Reported measurements

[measured] Dy (ferromagnetic to spiral order transition): Curie temperature = 85 K
[measured] SmGa: Curie temperature = 108 K
[measured] Er0.187Ho0.813Rh4B4 (polycrystal): Curie temperature = 4.95 K
[measured] Fe1.2Co0.8P: Curie temperature = 450 K
[measured] Fe3O4 (Fd-3m, magnetite (inverse spinel)): Curie temperature = 850 K
[measured] Fe3Pt: Curie temperature = 430 K
[measured] Rb2Cr8O16: Curie temperature = 295 K
[measured] Y3Fe4.5Sc0.5O12 (garnet): Curie temperature = 450 K
[measured] Ni54Fe19Ga27 (coincides with martensitic transition): Curie temperature = 296 K
[measured] La2CoMnO6 (film, on SrTiO3, grown above 100 mTorr O2, approximate, upper of two transitions): Curie temperature = 230 K
[measured] Gd0.8Nd0.2Co5: Curie temperature = 1000 K
[measured] HoAl: Curie temperature = 26 K
[measured] Mn3AlC: Curie temperature = 272 K
[measured] TbCo3B2: Curie temperature = 30 K
[measured] Gd: Curie temperature = 292 K
[measured] LuFe2 (Fd-3m, C15): Curie temperature = 610 K
[measured] La0.7Ba0.3MnO3 (R-3c, polycrystal, rhombohedral): Curie temperature = 340 K
[measured] Zr0.8Hf0.2Zn2: Curie temperature = 49.4 K
[measured] La0.7Sr0.3Mn0.9Ti0.1O3: Curie temperature = 210 K
[measured] YCo11Ti (I4/mmm, ThMn12 type): Curie temperature = 940 K
[measured] Sr2CrWO6 (double perovskite): Curie temperature = 458 K
[measured] ErTiO3 (ferrimagnetic, collinear): Curie temperature = 41 K
[measured] Pr0.82Gd0.18B4 (antiferromagnetic below 7.5 K): Curie temperature = 19 K
[measured] Fe3Pt (Pm-3m, L1_2, degree of order S = 0.57): Curie temperature = 353 K